Values from experiment

Y0.7Th0.3B6 (cubic) | measured | unit cell a = 4.1 Å
MnS (Fm-3m, NaCl-type) | measured | unit cell a = 5.22 Å